{"formula": "Fe (polycrystal, tube 2, 291 K)", "source": "experimental", "bulk modulus [GPa]": 167.69}
{"formula": "Cu (polycrystal, annealed tube, 1904 data)", "source": "experimental", "bulk modulus [GPa]": 143}